Values from experiment

Experiments find that KCl (tightly bound (Frenkel) exciton) has an exciton binding energy of 0.9 eV. Experiment gives KI (n=1 Frenkel exciton) an exciton binding energy of 0.4 eV. Experiment gives ZnO (P63mc, wurtzite, A exciton Γ6, from n=3 state, hydrogenic) an exciton binding energy of 0.0598 eV. Experiments find that Xe (fcc, Wannier series Rydberg, fitted for n >= 2) has an exciton binding energy of 1.02 eV. Experiment gives Ar (fcc, Wannier series Rydberg, fitted for n >= 2) an exciton binding energy of 2.36 eV. Experiment gives NaF (n=1 Frenkel exciton) an exciton binding energy of 0.9 eV. Experiments find that KCl (n=1, spin-orbit split-off (j=2) series, hydrogenic fit, 78 K) has an exciton binding energy of 0.965 eV. Experiments find that KCl (Frenkel exciton, gap minus lowest exciton energy) has an exciton binding energy of 0.9 eV. Experiments find that Ne (solid, n=1 bulk exciton, J=1/2, gap minus n=1 energy) has an exciton binding energy of 4.12 eV. Experiment gives ZnS (F-43m, zinc blende, A exciton) an exciton binding energy of 0.0401 eV. Experiment gives KCl (n=1 Frenkel exciton) an exciton binding energy of 0.9 eV. Experiment gives KI (tightly bound (Frenkel) exciton) an exciton binding energy of 0.4 eV. Experiments find that CuAl0.5Ga0.5Se2 (A exciton, 10 K) has an exciton binding energy of 0.029 eV. Experiments find that CuCl (F-43m, zincblende, n = 1 Z3 exciton) has an exciton binding energy of 0.21 eV. Experiment gives NaBr (n=1, hydrogenic series fit, 85 K) an exciton binding energy of 0.449 eV. Experiment gives Ne (solid, Frenkel exciton, gap minus lowest exciton energy) an exciton binding energy of 4.1 eV. Experiment gives Kr (fcc, Wannier series Rydberg, fitted for n >= 2) an exciton binding energy of 1.53 eV. Experiments find that ZnS (P63mc, wurtzite, B exciton, low temperature) has an exciton binding energy of 0.0403 eV. Experiments find that Te (trigonal) has an exciton binding energy of 0.0012 eV. Experiment gives Ge an exciton binding energy of 0.00422 eV. Experiment gives Cu2O (yellow series Rydberg from n = 2 to 6 lines; n = 1 level lies deeper, 4.2 K) an exciton binding energy of 0.0968 eV. Experiment gives NaCl (Frenkel exciton, gap minus lowest exciton energy) an exciton binding energy of 0.9 eV.